Researchers measured LiH3(SeO3)2 (298 K) and found that its piezoelectric coefficient d26 is -14.6 pC/N.